## SrB6O10(H2O)2 (C2/c, veatchite)
Measured results
density: 2.78 g/cm³

## InI3(NH3)2
Measured results
density: 3.593 g/cm³

## CuCr2O4 (tetragonal, 298 K)
Measured results
density: 5.4 g/cm³

## Ca5(PO4)3F (P63/m, fluorapatite, Czochralski-grown, about 5% CaF2 deficient)
Measured results
density: 3.189 g/cm³

## As2S3 (P21/c, orpiment, 298 K)
Measured results
density: 3.49 g/cm³

## Si3N4 (crystal specific gravity)
Measured results
density: 3.18 g/cm³

## C (P63/mmc, graphite 2H)
Measured results
density: 2.255 g/cm³

## Cu2CdSnSe4
Measured results
density: 5.77 g/cm³

## Mg2CO3(OH)2(H2O)3 (C2, artinite)
Measured results
density: 2.02 g/cm³

## ZnAl2Te4 (I-4, defect chalcopyrite, structure assignment uncertain)
Measured results
density: 4.95 g/cm³

## SrC2
Measured results
density: 3.285 g/cm³

## TaBr5 (298 K)
Measured results
density: 4.99 g/cm³